Li2BaGeSe4 (tetragonal) was studied experimentally, and its unit cell equals a = 6.979 Å, c = 8.303 Å.
As measured, CsZnTmSe3 (orthorhombic, 153 K) is found to have a unit cell of a = 4.104 Å, b = 15.825 Å, c = 10.818 Å.
As measured, Ga2Se3 (F-43m, sphalerite, 298 K) is found to have a unit cell of a = 5.429 Å.
Ni (Fm-3m, fcc) was studied experimentally, and its unit cell equals a = 3.529 Å.
As measured, MgZn2 (β′2, hexagonal, semicoherent disc precipitate in Mg-Zn alloy) is found to have a unit cell of a = 5.2 Å, c = 8.48 Å.
As measured, Nb0.2Re0.8 (I-43m, α-Mn type (χ phase)) is found to have a unit cell of a = 9.648 Å.
As measured, LuH3 (hexagonal) is found to have a unit cell of a = 3.558 Å, c = 6.443 Å.
Cu0.85Ge0.15 (P63/mmc, powder, hcp ζ, quenched from 400 °C, 303 K) was studied experimentally, and its unit cell equals a = 2.592 Å, c = 4.225 Å.
Y2Fe17 (R-3m, Th2Zn17 type) was studied experimentally, and its unit cell equals a = 8.51 Å, c = 12.38 Å.
NH4H2PO4 (I-42d, tetragonal) was studied experimentally, and its unit cell equals a = 7.494 Å.
MoN (Fm-3m, film, B1 (rock-salt), polycrystalline sputtered film, stoichiometric) was studied experimentally, and its unit cell equals a = 4.21 Å.
As measured, K2AgBi(NO2)6 is found to have a unit cell of a = 10.95 Å.
As measured, Ag0.81Ce3SnS7 (hexagonal, 450 K) is found to have a unit cell of a = 10.292 Å, c = 6.033 Å.
As measured, C (rhombohedral graphite (β)) is found to have a unit cell of a = 2.461 Å, c = 10.062 Å.
As measured, Li2Sb (P-62c, Mg2Ga type) is found to have a unit cell of a = 7.946 Å, c = 6.527 Å.
As measured, K5ThF9 (β, orthorhombic) is found to have a unit cell of a = 12.87 Å, b = 7.9 Å, c = 10.83 Å.